Measurements on CaFe3Si2O8(OH) (ilvaite, relative to iron metal; Fe(II) on B site, for Fe, 190 K) yield an isomer shift of 0.98 mm/s. By experiment, one obtains for KFe(Fe(CN)6) (soluble Prussian blue, high-spin Fe3+ site, relative to sodium nitroprusside, for Fe, 1.6 K) an isomer shift of 0.84 mm/s. By experiment, one obtains for TmFe4B (against alpha-Fe, 2d+2c sites, 3 B neighbours, for Fe, 300 K) an isomer shift of -0.3 mm/s. By experiment, one obtains for TeO3 (α, vs 125I/Cu source, for Te, 80 K) an isomer shift of -1.1 mm/s. Measurements on (Fe0.3V0.7)2O3 (Fe3+, relative to Fe foil, for Fe) yield an isomer shift of 0.53 mm/s. Measurements on FeI2 (relative to stainless steel, octahedral Fe2+, includes second-order Doppler shift, for Fe) yield an isomer shift of 1.1 mm/s. By experiment, one obtains for Sn3(Fe(CN)6)4 (relative to iron metal, for Fe, 80 K) an isomer shift of 0.013 mm/s. By experiment, one obtains for Ba(Sn(OH)3)2 (relative to alpha-Sn, for Sn) an isomer shift of 0.49 mm/s. Measurements on Fe0.66Ti0.34 (relative to Fe at room temperature, for Fe, 298 K) yield an isomer shift of -0.29 mm/s. By experiment, one obtains for FeN0.105 (austenite (fcc), vs α-Fe at RT; Fe with 1 N in first shell, none in second; ordered-structure fit, for Fe) an isomer shift of 0.2 mm/s. By experiment, one obtains for Yb5Fe2B6 (vs alpha-Fe, Fe1 6c site, for Fe, 80 K) an isomer shift of 0.59 mm/s. By experiment, one obtains for H6TeO6 (relative to I-125 in Cu source, for Te) an isomer shift of -1.2 mm/s. Measurements on Mg0.914Fe0.076Al1.999O4 (Fd-3m, spinel, vs room-temperature alpha-iron; tetrahedral Fe2+, major doublet; natural, unannealed, for Fe, 80 K) yield an isomer shift of 1 mm/s. Measurements on Fe2O3 (R-3c, hematite, relative to Fe metal, for Fe, 300 K) yield an isomer shift of 0.36 mm/s. Measurements on Fe9(PO4)O8 (Fe(1) octahedral Fe(II), relative to α-iron, fit models I and II, for Fe, 292 K) yield an isomer shift of 1.1 mm/s. Measurements on MnTiO3 (II, relative to Fe metal; dilute Fe probe, for Fe, 298 K) yield an isomer shift of 1.1 mm/s.